Band gap
- FeSi₂: 0.85 eV
- VSi₂: 0 eV